[lab-measured] Ag0.65Au0.35 (for Ag, 903 to 1283 K): activation energy of diffusion = 182.3 kJ/mol